Laboratory data

Experiment gives Pb0.95Sr0.05Zr0.53Ti0.47O3 (ceramic) a ferroelectric Curie temperature of 360 °C. Experiments find that NaH3(SeO3)2 has a ferroelectric Curie temperature of -79 °C. Experiment gives BiFeO3 (ceramic, rhombohedral perovskite) a ferroelectric Curie temperature of 825 °C. Experiment gives Cd2FeNbO6 a ferroelectric Curie temperature of -153 °C. Experiments find that PbZr0.1Ti0.9O3 (ceramic) has a ferroelectric Curie temperature of 470 °C. Experiment gives Pb0.8Ba0.2ZrO3 (film, relaxor thin film) a ferroelectric Curie temperature of 135 °C. Experiments find that Pb2Bi4Ti5O18 (ceramic, five-layer Aurivillius, co-precipitation, 95% dense) has a ferroelectric Curie temperature of 309 °C. Experiment gives LiTaO3 (trigonal) a ferroelectric Curie temperature of 720 °C. Experiments find that BaZr0.025Ti0.975O3 (ceramic) has a ferroelectric Curie temperature of 105 °C. Experiment gives Bi0.74Pb0.26Fe0.7Zn0.02Ti0.28O3 (ceramic, perovskite, fine-grained) a ferroelectric Curie temperature of 640 °C. Experiments find that BaBi4Ti4O15 has a ferroelectric Curie temperature of 395 °C. Experiment gives Na0.5Bi0.5TiO3 (perovskite, relaxor ferroelectric) a ferroelectric Curie temperature of 320 °C. Experiment gives Pb0.975Sr0.02K0.005(Zr0.52Ti0.48)0.985Nb0.015O3 (ceramic) a ferroelectric Curie temperature of 352 °C. Experiments find that Cd2Nb2O6S (pyrochlore type) has a ferroelectric Curie temperature of 282 °C. Experiments find that PbNb2O6 (orthorhombic, tungsten bronze related) has a ferroelectric Curie temperature of 570 °C. Experiments find that Ba0.80Sr0.20TiO3 (ceramic) has a ferroelectric Curie temperature of 77 °C. Experiment gives NH4IO3 a ferroelectric Curie temperature of 85 °C. Experiment gives Bi0.34Pb0.66Sc0.34Ti0.66O3 (film, perovskite, sol-gel film on Pt/Ti/SiO2/Si) a ferroelectric Curie temperature of 435 °C. Experiments find that KNbO3 (perovskite, cubic to tetragonal transition) has a ferroelectric Curie temperature of 435 °C. Experiment gives PbTiO3 (film, epitaxial on MgO (100)) a ferroelectric Curie temperature of 485 °C. Experiments find that LiNbO3 (trigonal 3m) has a ferroelectric Curie temperature of 1150 °C. Experiment gives Ba0.9Bi4.07Ti4O15 (ceramic) a ferroelectric Curie temperature of 440 °C. Experiments find that BaTiO3 (perovskite, approximate, tetragonal to cubic, coarse-grained) has a ferroelectric Curie temperature of 120 °C. Experiments find that K0.5Na0.5NbO3 (ceramic, perovskite, cubic to tetragonal transition, at 10 kHz) has a ferroelectric Curie temperature of 421 °C.